As measured, MnFe2O4 (cubic ferrite, 293 K) is found to have a magnetic anisotropy constant of -0.0028 MJ/m³. Li0.5Fe2.5O4 (inverse spinel, disordered, 298 K) was studied experimentally, and its magnetic anisotropy constant equals -0.009 MJ/m³. As measured, Co1.1Fe1.9O4 (cubic ferrite, 293 K) is found to have a magnetic anisotropy constant of 0.18 MJ/m³. As measured, Y1.92Sm0.1Ca0.98Ge0.98Fe4.02O12 (film, uniaxial Ku of [111] epitaxial film, not cubic K1; nominal composition) is found to have a magnetic anisotropy constant of 0.00049 MJ/m³. As measured, Bi0.4Ca2.6Fe3.45V1.3In0.25O12 (garnet, 293 K) is found to have a magnetic anisotropy constant of -3.5e-05 MJ/m³.